Measured properties

| formula | bond length [Å], experimental |
|---|---|
| MnSeO3 (Pnma, orthorhombic, distorted perovskite type, mean of SeO3 pyramid, for Se-O) | 1.714 |
| KBaFe2(PO4)3 (P213, powder, langbeinite type, P-O(4), for P-O, 4.2 K) | 1.52 |
| PbTiO3 (cubic perovskite, high-temperature form above 490 C, for Pb-O) | 2.8 |
| Sc (to 6 neighbours in adjacent layers, for Sc-Sc, 298 K) | 3.254 |
| TiO2 (P42/mnm, rutile, for Ti-O, 573 K) | 1.954 |
| Se (grey, hexagonal, for Se-Se) | 2.373 |
| Mg2SiO4 (Pnma, olivine type, T-O(2) bond of tetrahedron, for Si-O) | 1.654 |
| NbSe3 (chain III, strong Se-Se pairing, for Se-Se) | 2.37 |
| Th3Pd5 (P-62m, Th3Pd5 type, for Th-Pd) | 2.93 |
| YBa2Cu3O6.91 (Pmmm, orthorhombic, Cu(1)-O(5), O site mostly vacant, for Cu-O) | 1.909 |
| GeI2 (hexagonal, for Ge-I) | 2.99 |
| Cs3CoCl5 (for Co-Cl) | 2.252 |